Measured properties

- AlN (acceptor, Fe3+/2+ charge-transfer level, for Fe): defect level above the valence band (measured) 2.97 eV
- C (film, diamond, acceptor, low doping up to about 1e16 cm-3, for B): defect level above the valence band (measured) 0.37 eV